Values from experiment

As measured, SiO2 (amorphous, at 2200 nm, fused silica) is found to have a refractive index of 1.43.
As measured, K2ZrSi3O9 (at 589 nm, wadeite, natural mineral, minor Ti and Na, along c) is found to have a refractive index of 1.658.
Mn5Si2O8(OH)2 (P21/c, at 589 nm, alleghanyite, greatest principal value) was studied experimentally, and its refractive index equals 1.792.
CaAl2Si2O8 (at 589 nm, biaxial negative form, middle principal value) was studied experimentally, and its refractive index equals 1.5832.
As measured, SrO (at 589.3 nm, 293 K) is found to have a refractive index of 1.87.
FeZn(SO4)2(OH)(H2O)7 (P21/c, at 589 nm, zincobotryogen, greatest principal value) was studied experimentally, and its refractive index equals 1.587.
As measured, SiO2 (amorphous, at 587.6 nm, fused silica, flame hydrolysis (wet), Type III) is found to have a refractive index of 1.4584.
As measured, C (Fd-3m, at 589 nm, diamond) is found to have a refractive index of 2.43.
Si (infrared, approximate) was studied experimentally, and its refractive index equals 3.5.
ZrSiO4 (I41/amd, at 589 nm, zircon (high type), along c) was studied experimentally, and its refractive index equals 1.984.
Y2O3 (infrared) was studied experimentally, and its refractive index equals 1.9.
GaAs (F-43m, sphalerite, average between LO phonon and gap (n infinity), 298 K) was studied experimentally, and its refractive index equals 3.3.
As measured, NaAlSiO4 (at 589 nm, nepheline, single value for anisotropic crystal) is found to have a refractive index of 1.53.
ZrSiO4 (I41/amd, at 589 nm, zircon, in the basal plane) was studied experimentally, and its refractive index equals 1.931.
Cu2(OH)3Cl (at 535 nm, atacamite, middle principal value) was studied experimentally, and its refractive index equals 1.861.
As measured, Mg(OH)2 (at 589 nm, brucite, mean of principal indices) is found to have a refractive index of 1.566.
Na8Al6Si6O24(OH)2(H2O)2 (P63, at 589 nm, hydroxycancrinite, along c) was studied experimentally, and its refractive index equals 1.501.
As measured, ZnSe (at 550 nm, cubic) is found to have a refractive index of 2.66.
Na2SO4 (at 589 nm, polymorph other than thenardite, middle principal value) was studied experimentally, and its refractive index equals 1.48.
PbAl3(AsO4)2(OH)5(H2O) (at 589 nm, philipsbornite, average index, optically isotropic aggregate) was studied experimentally, and its refractive index equals 1.79.
As measured, InN (P63mc, wurtzite, infrared, 300 K) is found to have a refractive index of 2.9.
CaMgSiO4 (Pnma, at 589 nm, monticellite, greatest principal value) was studied experimentally, and its refractive index equals 1.655.
As measured, ZnO (P63mc, at 670 nm, zincite, along c) is found to have a refractive index of 2.005.
NH3OHCr(SO4)2(H2O)12 (at 589 nm, alum) was studied experimentally, and its refractive index equals 1.4863.